Experimental results

compound	linear thermal expansion coefficient (measured) [10⁻⁶/K]
WC (WC type)	3.8
Zr (P63/mmc, alpha, hcp, mean coefficient relative to length at 0 C, in the basal plane)	5.1
LaNi0.3Co0.3Fe0.4O3 (oxygen-nonstoichiometric (3-δ), may include chemical expansion, 298 to 1173 K)	16
MgF2 (P42/mnm, rutile)	11
Ca0.5Sr0.5Zr4P6O24 (ceramic, sintered at 1673 K for 1 h after drying, 416 to 1073 K)	0.99
SrB6 (Pm-3m, CaB6 type, mean coefficient)	6.7
Al2O3 (corundum (α), 293 to 1273 K)	8
Cr2Mo3O12 (orthorhombic, along c, 773 to 1073 K)	-1.5